compound	heat of adsorption (experimental) [kcal/mol]
W (polycrystal, beta states, approximate value, for N2)	80
Pd (for H)	13
Pd ((110) face, bond energy relative to gaseous O atom, for O)	99
W (dilute layer, chemisorption, for N2)	85
Pd ((311) face, initial, extrapolated to zero coverage, for CO)	35
Mo (film, initial heat, evaporated film, for H2)	40
Ni (low coverage, independent of crystal face, for CO)	30
Ir ((111) face, bond energy per adsorbed atom, for O)	93